Bandgap
- SnSe0.8Te0.2: 0.6 eV
- silver(I) telluride (Ag2Te): 0.06 eV